Values from experiment

CuCl (α, 298.15 K) | measured | standard entropy 87.743 J/(mol K)
AuF3 (298 K) | measured | standard entropy 114.3 J/(mol K)
Al (298 K) | measured | standard entropy 28.31 J/(mol K)
Bi2S3 (298 K) | measured | standard entropy 192 J/(mol K)
CaCO3 (calcite, 298.15 K) | measured | standard entropy 91.78 J/(mol K)
AgNO2 (298.15 K) | measured | standard entropy 128.1 J/(mol K)
Ca3Al2Si3O12 (Ia-3d, grossular, 298.15 K) | measured | standard entropy 260.12 J/(mol K)
Nd6WO12 | measured | standard entropy 542.2 J/(mol K)
Sb (298 K) | measured | standard entropy 45.54 J/(mol K)
CaHPO4(H2O)2 (298.15 K) | measured | standard entropy 189.5 J/(mol K)
Te (A8, 298 K) | measured | standard entropy 49.71 J/(mol K)
Mg3Si2O5(OH)4 (chrysotile, 298 K) | measured | standard entropy 221.3 J/(mol K)
TiN (298 K) | measured | standard entropy 30.292 J/(mol K)
NbC (298 K) | measured | standard entropy 36.401 J/(mol K)
AgSbS2 (298 K) | measured | standard entropy 175.1 J/(mol K)
Nb (bcc, 298 K) | measured | standard entropy 36.6 J/(mol K)